[experimental] MnCl2 (298 K): density = 2.977 g/cm³